Experiments find that NH4Cl (powder, solid) has a unit cell of a = 3.88 Å. Experiments find that DyCo2.6Ga2.4 (HoNi2.6Ga2.4 type) has a unit cell of a = 8.81 Å, c = 4.05 Å. Experiment gives Pb2Sm8Si6O26 (apatite) a unit cell of a = 9.58 Å, c = 7.06 Å. Experiment gives C60 (R-3m, powder, rhombohedral polymerized (pC60), hexagonal axes, quenched from 5 GPa and 800 C, measured at ambient pressure) a unit cell of a = 9.22 Å, c = 24.6 Å. Experiments find that HoOF (Fm-3m, fluorite type) has a unit cell of a = 5.52 Å. Experiment gives Cu2SiS3 (high-temperature form, 298 K) a unit cell of a = 3.68 Å, c = 6 Å. Experiments find that TiCo has a unit cell of a = 2.99 Å. Experiment gives EuF3 (orthorhombic) a unit cell of b = 7.02 Å, c = 4.4 Å. Experiments find that NbO2F (cubic) has a unit cell of a = 3.9 Å. Experiment gives PuF3 (hexagonal) a unit cell of a = 7.09 Å, c = 7.25 Å. Experiments find that NpFe2 (Fd-3m, C15 Laves (MgCu2 type)) has a unit cell of a = 7.14 Å. Experiments find that Na4Ca2Al8Si12O40(H2O)14 (gonnardite) has a unit cell of a = 13.19 Å, b = 13.32 Å, c = 6.55 Å. Experiments find that DyNi4Au (F-43m, MgSnCu4 type) has a unit cell of a = 7.05 Å. Experiments find that Sm0.5Ca0.5MnO3 (polycrystal, orthorhombic perovskite, Pnma, 298 K) has a unit cell of a = 5.44 Å, b = 7.57 Å, c = 5.38 Å. Experiments find that K (bcc) has a unit cell of a = 5.22 Å. Experiment gives BaZrO3 a unit cell of a = 4.19 Å. Experiment gives CsCl (Fm-3m, β, rock salt, near transition point, 445 C) a unit cell of a = 7.02 Å. Experiments find that Fe3Sn2 (R-3m, rhombohedral) has a unit cell of a = 5.34 Å, c = 19.84 Å. Experiments find that Na4Cs2U2(SiS4)2(Si2S8) (monoclinic) has a unit cell of a = 16.66 Å, b = 9.71 Å, c = 9.12 Å. Experiment gives ZnGa2Te4 (tetragonal) a unit cell of a = 5.92 Å. Experiment gives HfP (hexagonal) a unit cell of a = 3.65 Å. Experiments find that Mn3O4 (tetragonally distorted spinel, pseudo-cubic spinel cell, 1273 K) has a unit cell of a = 8.2 Å, c = 9.49 Å. Experiment gives CeVO3 (perovskite, cubic or pseudocubic cell) a unit cell of a = 3.9 Å. Experiments find that NiO has a unit cell of a = 4.17 Å. Experiment gives Ce (γ, fcc, 298 K) a unit cell of a = 5.16 Å. Experiments find that Na3Pb2(SO4)3Cl (hexagonal, 873 K) has a unit cell of a = 9.96 Å, c = 7.26 Å. Experiments find that Na0.9Mo6O17 has a unit cell of c = 12.98 Å. Experiments find that TiB2 (hexagonal) has a unit cell of c = 3.21 Å. Experiment gives HgCr2S4 (Fd-3m, spinel) a unit cell of a = 10.2 Å. Experiments find that GaAs (film, low-temperature MBE, 0.23% As antisites) has a unit cell of a = 5.66 Å. Experiment gives Cs2SO4 (oP28) a unit cell of a = 6.26 Å. Experiments find that Nd5Fe2B6 (rhombohedral) has a unit cell of a = 5.5 Å, c = 24.3 Å.